Laboratory data

[measured] CdAs2 (tetragonal, along c, 0 K): band gap = 1.0 eV
[measured] InP (0 K value from Varshni fit, 0 K): band gap = 1.43 eV
[measured] Te (direct, 0 K): band gap = 0.33 eV
[measured] Al2Te3: band gap = 2.4 eV
[measured] ZrO2 (film, ALD film, photoconductivity threshold): band gap = 5.4 eV
[measured] VI3: band gap = 0.7 eV
[measured] PbI2 (298 K): band gap = 2.34 eV
[measured] GaP (zincblende, indirect, 0 K): band gap = 2.35 eV
[measured] MgTiO3 (R-3, geikielite): band gap = 3.7 eV
[measured] PbS (direct, at L point, 77 K): band gap = 0.31 eV
[measured] ZnSe (P63mc, wurtzite, direct, 0 K): band gap = 2.8 eV
[measured] Ba2SnS3F2 (powder, orthorhombic): band gap = 3.21 eV
[measured] Si (Fd-3m, diamond, indirect, 300 K): band gap = 1.08 eV
[measured] SiC (R3m, 21R, exciton energy gap, exciton binding energy not added, 4.2 K): band gap = 2.85 eV
[measured] BaB2O4 (β): band gap = 6.2 eV
[measured] CuGaSe2 (I-42d, chalcopyrite): band gap = 1.62 eV
[measured] PbSnS3 (orthorhombic): band gap = 1.05 eV
[measured] In2Se3 (γ, approximate): band gap = 2.0 eV
[measured] TlGaGeSe4 (orthorhombic): band gap = 2.21 eV
[measured] ZnS (P63mc, wurtzite, direct): band gap = 3.67 eV
[measured] ZnS (P63mc, wurtzite, 298 K): band gap = 3.7 eV
[measured] Ag2HgSnS4 (orthorhombic, 77 K): band gap = 1.45 eV
[measured] Y3Al5O12: band gap = 6.5 eV
[measured] InSb (direct): band gap = 0.24 eV
[measured] ZnO (bulk, approximate near-gap emission energy): band gap = 3.37 eV
[measured] CuGa5S8 (amorphous, film, spray pyrolysis): band gap = 2.0 eV
[measured] BAs (cubic): band gap = 1.81 eV
[measured] CrSi2 (thermal gap from intrinsic-region resistivity, resistivity vs temperature): band gap = 0.32 eV
[measured] InSb (80 K): band gap = 0.23 eV
[measured] Si3N4 (amorphous, film, LPCVD at 700-850 C): band gap = 5.0 eV
[measured] CdS (bulk crystal): band gap = 2.4 eV
[measured] CuInTe2: band gap = 1.05 eV